Experimental results

[experimental] Ti2GeC (bulk sample, RRR 3.2, 298 K): resistivity = 30 μΩ cm
[experimental] Zn (hexagonal, 273 K): resistivity = 5.52 μΩ cm